Laboratory data

PbO (Pba2, massicot, yellow, orthorhombic, 300 K) | experimental | density 9.641 g/cm³
BaFe15O23 (X, 298 K) | experimental | density 5.3 g/cm³
Cr (specific gravity relative to water) | experimental | density 7.1 g/cm³
SrSO4 (Pnma, celestine) | experimental | density 3.95 g/cm³
Cu2HgSnTe4 (tetragonal, calculated from X-ray cell) | experimental | density 6.81 g/cm³
Li2B4O7 (tetragonal (4mm)) | experimental | density 2.439 g/cm³
Ba(Fe0.5Ta0.5)O3 (perovskite-type) | experimental | density 7.556 g/cm³
SnS (Pnma, herzenbergite, from X-ray cell) | experimental | density 5.2 g/cm³